| compound | heat capacity [cal/(mol K)], measured |
|---|---|
| Ti (P63/mmc, α (hcp), 298 K) | 5.976 |
| Fe3Si (298 K) | 23.5 |
| RuSe2 (298 K) | 17.265 |
| BeCl2 (α, 298 K) | 15.5 |